Values from experiment

Researchers measured Ce (Fm-3m, fcc, low-temperature collapsed fcc phase) and found that its unit cell is a = 4.85 Å.

Researchers measured V2O3 (R-3c, D5_1 type (corundum)) and found that its unit cell is a = 4.94 Å, c = 13.95 Å.

When ScFe2 (P63/mmc, polycrystal, C14 MgZn2 type) is measured, the unit cell is a = 4.953 Å, c = 8.093 Å.

When Na3K(AlSiO4)4 (P63, nepheline) is measured, the unit cell is a = 9.99 Å, c = 8.33 Å.

Researchers measured VO(PO4) (P4/n, α) and found that its unit cell is a = 6.014 Å.

Researchers measured CaAl2Si4O12(H2O)6 (R-3m, levynite) and found that its unit cell is a = 13.3 Å, c = 23 Å.

Researchers measured Fe2C (orthorhombic) and found that its unit cell is a = 9.06 Å, b = 15.69 Å.

When Ca0.5Th0.5VO4 (I41/amd, zircon) is measured, the unit cell is a = 7.271 Å, c = 6.447 Å.

Researchers measured PbTeO3 (plumbotellurite, α, orthorhombic) and found that its unit cell is a = 8.423 Å, b = 13.739 Å, c = 9.199 Å.

Researchers measured Gd0.5Ba0.5CoO3 (powder) and found that its unit cell is a = 11.72 Å, b = 11.632 Å, c = 7.539 Å.

When BaGe (CrB type) is measured, the unit cell is a = 5.07 Å, b = 11.98 Å, c = 4.3 Å.

Researchers measured V2MgO4 (Fd-3m, spinel) and found that its unit cell is a = 8.411 Å.

When La1.85Sr0.15Cu0.8Ni0.2O4 (powder, tetragonal) is measured, the unit cell is a = 3.787 Å, c = 13.114 Å.

Researchers measured Ag47.7In38.7Ce14.2 (1/1 approximant, Tsai-type) and found that its unit cell is a = 15.46 Å.

Researchers measured Na2CsC60 (fcc, sample No. 2, nominal composition) and found that its unit cell is a = 14.176 Å.

Researchers measured Nd3S4 (I-43d, Th3P4 type) and found that its unit cell is a = 8.524 Å.

When Bi3Zn2SbO9 (pyrochlore) is measured, the unit cell is a = 10.93 Å.

When Fe2TiAl (Fm-3m, L2_1) is measured, the unit cell is a = 5.879 Å.

When Nd3Co11B4 (P6/mmm, Ce3Co11B4 type, 298 K) is measured, the unit cell is c = 9.742 Å.

Researchers measured Mg0.5AlB14 (MgAlB14 type, orthorhombic, Imam setting) and found that its unit cell is a = 5.858 Å, b = 8.115 Å, c = 10.313 Å.

Researchers measured CaC2 (C11, face-centred tetragonal cell) and found that its unit cell is a = 5.48 Å, c = 6.37 Å.

Researchers measured Nd(Mg0.5Ti0.5)O3 (perovskite) and found that its unit cell is a = 3.9 Å.

Researchers measured PbTe (doped with 0.53 at.% Bi) and found that its unit cell is a = 6.461 Å.

When NdPO4 (monazite) is measured, the unit cell is a = 6.735 Å, b = 6.95 Å, c = 6.405 Å.

Researchers measured Cu2S (orthorhombic chalcocite) and found that its unit cell is a = 11.86 Å, b = 27.32 Å, c = 13.49 Å.

When PrSn3 (Pm-3m, Cu3Au (L1_2) type) is measured, the unit cell is a = 4.713 Å.

Researchers measured WC0.82 (Fm-3m, β, B1, high-temperature phase, approximate composition) and found that its unit cell is a = 4.215 Å.

When ErTiO3 (orthorhombic perovskite) is measured, the unit cell is a = 5.318 Å, b = 5.657 Å, c = 7.613 Å.

Researchers measured Ti3In (P63/mmc, D0_19 (Ni3Sn type), 298 K) and found that its unit cell is c = 4.78 Å.

Researchers measured HfGe2 (orthorhombic) and found that its unit cell is a = 3.82 Å, b = 15 Å, c = 3.78 Å.

Researchers measured TlBa2Ca2Cu3O9 (Tl-1223) and found that its unit cell is a = 3.855 Å.

Researchers measured H2Si2O5 (orthorhombic, Ccc2) and found that its unit cell is a = 5.7 Å, b = 14.6 Å, c = 29.76 Å.